Measured properties

Experiment gives KOH (Fm-3m, rock salt) a unit cell of a = 5.792 Å.
Experiment gives Hg3In2Te6 (cubic, sphalerite type, high-temperature modification, disordered) a unit cell of a = 6.289 Å.
Experiments find that GaN (F-43m, zincblende) has a unit cell of a = 4.53 Å.
Experiments find that MnSiF6(H2O)6 (R-3, trigonal (I6_1)) has a unit cell of a = 9.71 Å, c = 9.73 Å.
Experiment gives Zr3Al (Pm-3m, Cu3Au type) a unit cell of a = 4.372 Å.
Experiments find that Pb0.5Sr2CaCu2.5O6.8 (polycrystal, "Pb"-1212, nominal composition, fundamental subcell of modulated structure, high-pressure synthesized) has a unit cell of a = 3.81 Å, b = 3.83 Å, c = 12.1 Å.
Experiments find that Ta2C (hexagonal, Mo2C type) has a unit cell of a = 3.101 Å, c = 4.933 Å.
Experiment gives Al10Fe2Gd (Al10Fe2Yb type) a unit cell of a = 8.97 Å, b = 10.162 Å, c = 9.023 Å.
Experiment gives Cu1.81In (P63/mmc, NiAs type) a unit cell of a = 4.27 Å, c = 5.24 Å.
Experiment gives FeS2 (C18 type (marcasite)) a unit cell of a = 4.443 Å, b = 5.424 Å, c = 3.386 Å.
Experiments find that MnSb (hexagonal) has a unit cell of a = 4.12 Å, c = 5.784 Å.
Experiments find that Pb10Te6O20(OH)14(SO4)(H2O)5 (schieffelinite, orthorhombic) has a unit cell of a = 9.67 Å.
Experiment gives Au2Pb (Fd-3m, powder, cubic Laves, 298 K) a unit cell of a = 7.911 Å.
Experiments find that Cu2S (high chalcocite, hexagonal) has a unit cell of a = 3.961 Å, c = 6.722 Å.
Experiments find that La2NiGa10 (Ce2NiGa10 type) has a unit cell of a = 4.292 Å, c = 26.41 Å.
Experiment gives Ni3P (powder) a unit cell of a = 8.95 Å, c = 4.386 Å.
Experiment gives MnTa2O6 (columbite) a unit cell of b = 5.768 Å.
Experiments find that Ni50Mn37.5Sn7.5Co5 (polycrystal, 4O orthorhombic martensite, melt-spun ribbon, main phase, 14M also present, 298 K) has a unit cell of a = 8.922 Å, b = 5.892 Å, c = 4.281 Å.
Experiment gives Al71.5Ni15.5Co13 (decagonal quasicrystal, S1 superstructure, period along tenfold axis, rounded, along c) a unit cell of c = 8 Å.
Experiments find that Ti20.78V73.31Fe4.71Zr1.2 (Im-3m, bcc, main phase of as-cast two-phase alloy, composition by EDS) has a unit cell of a = 3.079 Å.
Experiments find that In6Se7 (monoclinic, In6Te7 type) has a unit cell of a = 9.43 Å, b = 4.063 Å, c = 18.378 Å.
Experiment gives FeYb2S4 (MnY2S4 type) a unit cell of a = 12.38 Å, b = 12.49 Å, c = 3.7 Å.
Experiments find that Ho2Ni3B6 (298 K) has a unit cell of b = 8.668 Å.
Experiment gives Fe3Al (Fm-3m, DO3, given for 25-35 at.% Al) a unit cell of a = 5.78 Å.
Experiment gives TiC (Fm-3m, NaCl type, 298 K) a unit cell of a = 4.327 Å.
Experiment gives GdMnO3 (orthorhombic) a unit cell of a = 5.317 Å, b = 5.863 Å, c = 7.433 Å.
Experiments find that Mn0.5Cr0.5O2 (orthorhombically distorted rutile, CaCl2 type, 298 K) has a unit cell of a = 4.399 Å, b = 4.441 Å, c = 2.888 Å.
Experiment gives TaBr5 (orthorhombic) a unit cell of b = 12.92 Å.
Experiments find that B3Si (hexagonal R3m) has a unit cell of a = 6.319 Å, c = 12.713 Å.
Experiment gives GaSe (P63/mmc, β (GaS type), β assignment uncertain) a unit cell of c = 15.94 Å.
Experiment gives NdCo10SiC0.5 (I41/amd, BaCd11 type) a unit cell of a = 9.874 Å, c = 6.379 Å.
Experiment gives MoSi2 (I4/mmm, tetragonal) a unit cell of a = 3.197 Å.